Reported measurements

When Ca4Dy6Si6O24(OH)2 (apatite, hydrothermally synthesized) is measured, the unit cell is a = 9.4 Å, c = 6.83 Å.

Researchers measured Ge4Bi2Te7 (trigonal) and found that its unit cell is a = 4.259 Å.

When Pb10(PO4)6O (apatite, subcell; true c-axis is doubled) is measured, the unit cell is c = 7.43 Å.

Researchers measured Pd3Pb (Pm-3m, Cu3Au type, alloy in Pd3Pb + Pd3Pb2 two-phase field) and found that its unit cell is a = 4.021 Å.

Researchers measured LiNi0.5Mn0.5O2 (LiFeO2 structure) and found that its unit cell is a = 4.137 Å.

Researchers measured PaCl5 and found that its unit cell is a = 8 Å, b = 11.42 Å, c = 8.43 Å.

When CdS (P63mc, wurtzite, 300 K) is measured, the unit cell is a = 4.14 Å, c = 6.71 Å.

Researchers measured Ta3Mn1.5Al1.5C (Fd-3m, eta (filled Ti2Ni type)) and found that its unit cell is a = 11.6 Å.

Researchers measured Al (film, CVD foil deposited at 573 K) and found that its unit cell is a = 4.05 Å.

Researchers measured YH2.02 (δ, in two-phase Zr-Y hydride; H content from lattice parameter, 298 K) and found that its unit cell is a = 5.206 Å.

Researchers measured Cs9.72K12.88Si72.96Al23.04O192 (Im-3m, powder, KFI zeolite ZK-5, dehydrated) and found that its unit cell is a = 18.671 Å.

When KGd(WO4)2 (monoclinic, I2/a setting) is measured, the unit cell is a = 7.582 Å, b = 10.374 Å, c = 8.087 Å.

When Ca(UO2)2(Si5O12(OH)2)(H2O)4.5 (haiweeite) is measured, the unit cell is a = 14.263 Å, b = 17.998 Å, c = 18.395 Å.

When CuO (tenorite) is measured, the unit cell is a = 4.683 Å, b = 3.421 Å, c = 5.129 Å.

Researchers measured ErFe0.925Co0.925V0.15H3.6 (Fd-3m, powder, MgCu2 type) and found that its unit cell is a = 7.774 Å.

When Pu2Ni17 (P63/mmc, Th2Ni17 type) is measured, the unit cell is a = 8.29 Å, c = 8.01 Å.